{"formula": "Pd3Pb2 (P63/mmc, at 740 nm, plumbopalladinite, NiAs type, Rp, lesser principal reflectance, natural mineral)", "source": "experimental", "reflectance [%]": 65}
{"formula": "Si (amorphous, at 1060 nm, mainly polished surfaces, 298 K)", "source": "experimental", "reflectance [%]": 35}
{"formula": "Si (amorphous, at 500 nm, typical value, 298 K)", "source": "experimental", "reflectance [%]": 48}
{"formula": "CuFeS2 (I-42d, at 400 nm, chalcopyrite, R2, higher of two polarisations)", "source": "experimental", "reflectance [%]": 15}
{"formula": "Cu (at 600 nm, electrolytically polished or vacuum-deposited surface, 298 K)", "source": "experimental", "reflectance [%]": 80}
{"formula": "FeAsS (P21/c, at 400 nm, arsenopyrite, R2, polarised, polished section)", "source": "experimental", "reflectance [%]": 53}
{"formula": "CdTe (at 1000 nm, wavelength approximate)", "source": "experimental", "reflectance [%]": 23}
{"formula": "Pb9As4S15 (R3m, at 700 nm, gratonite, R2, polished section)", "source": "experimental", "reflectance [%]": 33}
{"formula": "Si (at 514 nm)", "source": "experimental", "reflectance [%]": 36}
{"formula": "Cu3AsS4 (at 546 nm, luzonite, in air, R1 (lower reflectance polarisation), natural mineral)", "source": "experimental", "reflectance [%]": 25}
{"formula": "FeS2 (pyrite, white-light average, not a single wavelength)", "source": "experimental", "reflectance [%]": 51}
{"formula": "Mn7SiO12 (I41/acd, at 400 nm, braunite, R1, lower of two polarised values)", "source": "experimental", "reflectance [%]": 23}
{"formula": "FeSb2S4 (at 580 nm, berthierite, R1, polished section)", "source": "experimental", "reflectance [%]": 32}
{"formula": "NiTe2 (P-3m1, at 700 nm, melonite, R2 of bireflectance pair, polished section)", "source": "experimental", "reflectance [%]": 66}
{"formula": "CoSbS (Pbca, at 700 nm, paracostibite, R2, natural mineral)", "source": "experimental", "reflectance [%]": 51}
{"formula": "Ag (film, at 10000 nm, freshly evaporated)", "source": "experimental", "reflectance [%]": 99}
{"formula": "SiO2 (at 1060 nm, 298 K)", "source": "experimental", "reflectance [%]": 4}
{"formula": "Ni (at 1240 nm)", "source": "experimental", "reflectance [%]": 75}
{"formula": "Ag (at 600 nm, thick layer)", "source": "experimental", "reflectance [%]": 94}
{"formula": "CaSb10O10S6 (C2/c, at 486 nm, sarabauite, R2, polished section)", "source": "experimental", "reflectance [%]": 26}
{"formula": "Ag (film, at 550 nm, chemically deposited, fresh thick layer)", "source": "experimental", "reflectance [%]": 92}
{"formula": "MnOOH (manganite (γ), in air, upper value of bireflectance)", "source": "experimental", "reflectance [%]": 21}
{"formula": "Mn (at 460 nm, vacuum-distilled Mn)", "source": "experimental", "reflectance [%]": 62}
{"formula": "Pb4(CO3)Cl6(H2O) (at 650 nm, barstowite, polished section, higher of two anisotropic values)", "source": "experimental", "reflectance [%]": 13}